- Ni0.438Fe0.562 (45 wt% Ni permalloy, 298 K): resistivity (measured) 45 μΩ cm